Experimental results

CrN (Fm-3m, NaCl type) by measurement -> formation enthalpy -118.1 kJ/mol
NH4HSO4 by measurement -> formation enthalpy -1024 kJ/mol
La2S3 (298 K) by measurement -> formation enthalpy -1205 kJ/mol
Na2Se (Fm-3m, CaF2 structure (C1), 298 K) by measurement -> formation enthalpy -342 kJ/mol